When Ag (at 395 nm) is measured, the refractive index is 0.16.
When Mg6Fe2(OH)16CO3(H2O)4 (at 589 nm, pyroaurite, trigonal, in the basal plane) is measured, the refractive index is 1.564.
Researchers measured Al(OH)3 (P21/c, at 589 nm, gibbsite, least principal value) and found that its refractive index is 1.57.
Researchers measured CdBr2 (at 589 nm, least principal value) and found that its refractive index is 1.866.
Researchers measured SiC (at 589 nm, hexagonal, along c, 300 K) and found that its refractive index is 2.689.
Researchers measured K2Cu(SO4)2(H2O)6 (at 434 nm, least principal value) and found that its refractive index is 1.4944.
Researchers measured TiO2 (film, at 550 nm, reactively evaporated from TiO reused 10 times, W boat, substrate 400 C, 0.7 wt% WO3) and found that its refractive index is 2.4.
Researchers measured Al2O3 (film, at 1300 nm) and found that its refractive index is 1.677.
Researchers measured AgCl (at 589 nm, chlorargyrite) and found that its refractive index is 2.1.
When ZnCl2 (at 589.3 nm, birefringent uniaxial form, in the basal plane) is measured, the refractive index is 1.687.
Researchers measured MgCr2O4 (Fd-3m, at 589 nm, magnesiochromite (spinel)) and found that its refractive index is 2.035.
Researchers measured BaSO4 (baryte, average index) and found that its refractive index is 1.64.